Measurements on PuP (298 K) yield a formation enthalpy of -318 kJ/mol.
Measurements on C8Rb yield a formation enthalpy of -48 kJ/mol.